Some typical values of the bandgap are 0 eV for Ir3La7 and 0 eV for La3Rh4Sn13.